Laboratory data

formula	Debye temperature (measured) [K]
TaC0.47 (C6, calorimetric)	378
Hf28Nb8Ta8Ti28Zr28 (Im-3m, calorimetric)	184
K0.30MoO3 (calorimetric)	320
Ir ((100) face, effective bulk value, high-energy LEED limit, diffraction)	285
Pb (Fm-3m, fcc, bulk value)	90
Rh (low-temperature value)	480
Cs (bcc, low-temperature value)	40
MnTe (from heat capacity at 80 to 100 K, calorimetric)	166
Li	345
Ti0.27V0.73 (β, derived from measured elastic constants by VRH averaging, elastic)	369
Pd (bulk value, not surface)	273
Se (monoclinic, low-temperature limit, calorimetric)	128
Eu8Ga16Ge30 (type-I clathrate, calorimetric)	302
Mg (from low-temperature heat capacity, calorimetric)	410
EuOs4Sb12 (filled skutterudite, with separate Einstein mode, calorimetric)	304
Ce (effective value at T near half the Debye temperature, calorimetric)	110
K (Im-3m, bcc, from T^3 term at low temperature, calorimetric)	91
PbF2	225
GaN (298 K)	600
Rb (from heat capacity near T = half theta, calorimetric)	60
ZnTe	222
Ag (from low-temperature T^3 specific heat, calorimetric)	212
Zn (average value)	240
Cd (low-temperature limit where available, calorimetric)	215
Be (fitted near half the Debye temperature, calorimetric)	980
Pa (low-temperature limit, calorimetric)	185
Pb (diffraction, 300 K)	80
Ge (from elastic constants, T to 0 K, elastic)	373
NaClO3	234
Mo (low-temperature limit, calorimetric)	470
EuTe (Fm-3m, NaCl type, diffraction, 298 K)	134
AgCl (Fm-3m, NaCl type, diffraction, 298 K)	149